composition	unit cell (experimental)
InAlCuO4 (R-3m, (1,1)-type)	c = 24.36 Å
CuI (α, cubic, high-temperature phase, above 407 C)	a = 6.15 Å
Fe3C (orthorhombic)	a = 4.526 Å, b = 5.089 Å, c = 6.743 Å
SnCdO3 (distorted perovskite, pseudocubic cell)	a = 7.8 Å